Measurements on ZnO (clamped (constant strain), along c, 2 K) yield a static permittivity of 8.8.
By experiment, one obtains for Ba0.7Sr0.3TiO3 (ceramic, bulk, approximate) a static permittivity of 2500.
By experiment, one obtains for LiNbO3 (along a) a static permittivity of 43.
Measurements on BaSO4 (barite, static; brachy axis, along a) yield a static permittivity of 6.97.
By experiment, one obtains for BeO (ceramic, at 1 MHz, 99.5% pure) a static permittivity of 6.5.
By experiment, one obtains for PbNb2O6 (ceramic, poled piezoelectric ceramic) a static permittivity of 250.
Measurements on SiO2 (amorphous, at 1 MHz, low-hydroxyl higher-alkali silica, 298 K) yield a static permittivity of 3.93.
Measurements on SiO2 (amorphous, at 1.22 GHz) yield a static permittivity of 3.8.
By experiment, one obtains for RbH2AsO4 (tetragonal, point group -42m, unclamped, in the basal plane) a static permittivity of 41.
By experiment, one obtains for Ba3(Zr0.0645Zn0.816Ni0.1625Ta1.957)O9 (ceramic, at microwave frequency) a static permittivity of 29.
By experiment, one obtains for BaTiO3 (ceramic, poled, along poling axis, constant stress, typical value, along c) a static permittivity of 1900.
By experiment, one obtains for LiNbO3 (small-signal, along a, 298 K) a static permittivity of 84.